Values from experiment

Researchers measured Ta2AlC (P63/mmc) and found that its unit cell is a = 3.07 Å, c = 13.8 Å.

When MgHPO4(H2O)7 (phosphorrösslerite) is measured, the unit cell is a = 11.35 Å, b = 25.36 Å, c = 6.6 Å.

Researchers measured PbSnS2 (germanium sulfide type) and found that its unit cell is a = 4.266 Å, b = 11.419 Å, c = 4.09 Å.

Researchers measured GdCo2.9Ga2.1 (HoNi2.6Ga2.4 type) and found that its unit cell is a = 8.844 Å, c = 4.083 Å.

Researchers measured Ti2S3 (R-3m) and found that its unit cell is a = 3.44 Å, c = 17.1 Å.

When As2Te3 (monoclinic) is measured, the unit cell is a = 14.339 Å, b = 4.006 Å, c = 9.873 Å.

When KAl11O17 (beta alumina, ideal formula; beta alumina normally has excess cation) is measured, the unit cell is a = 5.596 Å, c = 22.73 Å.

Researchers measured Ga2O3 (R-3c, α (corundum)) and found that its unit cell is a = 4.982 Å, c = 13.433 Å.